Measured properties

composition	refractive index (measured)
Pt (at 630 nm, bulk)	2.16
Fe3(PO4)2(H2O)8 (at 589 nm, vivianite, least principal value)	1.585